compound, source, standard entropy [J/(mol K)]
CrB2 (298 K), measured, 38.95
As2O3 (298 K), measured, 107
"SiO2 (coesite, 298 K)", measured, 38.5
Ag2MoO4, measured, 226